Experimental results

Experiments find that BaF2 (for F) has a vacancy migration energy of 13 kcal/mol.
Experiments find that NaBr (cation vacancy, for Na) has a vacancy migration energy of 20 kcal/mol.
Experiment gives NaCl (cation vacancy, for Na) a vacancy migration energy of 16 kcal/mol.
Experiments find that Sn has a vacancy migration energy of 16 kcal/mol.